- NaKCu3O(SO4)3 (C2/c, euchlorine, calculated from X-ray cell): density (measured) 3.3 g/cm³
- V3O7 (C2/c): density (measured) 3.6 g/cm³
- CaCO3 (Pnma, aragonite, printed as relative density): density (measured) 2.9 g/cm³
- LiAlSi4O10 (petalite, specific gravity of mineral): density (measured) 2.4 g/cm³
- Sr3Li4Sb4 (Immm): density (measured) 4.5 g/cm³
- RbTiOPO4: density (measured) 3.6 g/cm³
- OsP4 (P21/c, r (CdP4 type), 298 K): density (measured) 6.8 g/cm³
- CaMnF6 (R-3, powder, LiSbF6 type): density (measured) 3.1 g/cm³
- (NH4)2HAsO4 (298 K): density (measured) 2 g/cm³
- WC (P-6m2, α-WC): density (measured) 16 g/cm³
- Be3Al2Si6O18 (beryl, flux-grown synthetic emerald, from specific gravity): density (measured) 2.6 g/cm³
- NH4B3PO6(OH)3(H2O)0.5 (triclinic, calculated from X-ray cell): density (measured) 1.8 g/cm³